| compound | smallest direct gap [eV], experimental |
|---|---|
| AlAs (300 K) | 3.02 |
| FeSi2 (Cmce, film, β, at Y point, epitaxial film, photoreflectance) | 0.95 |
| BaSe (Fm-3m, NaCl structure, at X, 2 K) | 3.66 |
| Si (Fd-3m, diamond, at zone centre, Γ25'v to Γ15c) | 3.4 |